Q: What elastic constant C44 has been measured for Ni (adiabatic, 293 K)?
A: 122.6 GPa.